- CdAl2Te4 (tetragonal, calculated from lattice parameters): density (lab-measured) 5.099 g/cm³
- MgCO3(H2O)3 (monoclinic): density (lab-measured) 1.8 g/cm³